compound & method & unit cell \\
\hline
Cu(UO2)2(PO4)2(H2O)8 (P4/nmm, metatorbernite) & experiment & a = 6.96 Å, c = 8.62 Å \\
Mn (α (bcc)) & experiment & a = 8.913 Å \\